compound, source, linear thermal expansion coefficient [10⁻⁶/K]
Ta2C, experimental, 7.8
BeO, experimental, 6.05
"Ti (alpha, hexagonal, commercially pure, 293 to 473 K)", experimental, 9
"LiAlSiO4 (eucryptite, 273 to 1273 K)", experimental, -6.4
Sb (500 K), experimental, 11.6
Pt0.826Rh0.174 (293 to 1473 K), experimental, 11.2
"Cr2O3 (R-3c, corundum, 273 to 1673 K)", experimental, 9.6
"SiC (P63mc, 6H)", experimental, 4.3
"ZrB2 (mean coefficient, along a)", experimental, 7.95
ZnCr2O4 (spinel), experimental, 8.72
"Ni3Al (Pm-3m, L1_2, smoothed values, 1000 K)", experimental, 16.8
"Si (Fd-3m, diamond, 800 K)", experimental, 4.35